When ZrBr4 (sublimes at 360 C) is measured, the melting point is 450 °C. When Ca3N2 (α) is measured, the melting point is 1195 °C. Researchers measured HfN (fcc) and found that its melting point is 3310 °C. When K2BeF4 (α) is measured, the melting point is 795 °C. Researchers measured Ga (orthorhombic) and found that its melting point is 29.7 °C. When NaH2PO4(H2O)2 (dissolves in its water of crystallisation) is measured, the melting point is 60 °C. When GaBr3(POCl3) is measured, the melting point is 115 °C. Researchers measured P2H4 and found that its melting point is -99 °C.